SiO2 (quartz, approximate specific gravity) by measurement -> density 2.6 g/cm³
SiO2 (amorphous, pressure-compacted to 2.44 g/cm3, then annealed at 700 C) by measurement -> density 2.3 g/cm³
NaNO3 (soda nitre) by measurement -> density 2.3 g/cm³
CaMn(BeOH)2Si5O13(H2O)2 (Pca21, chiavennite, calculated from X-ray cell) by measurement -> density 2.7 g/cm³